{"formula": "Pt (498 K)", "source": "measured", "thermal conductivity [W/(m K)]": 72}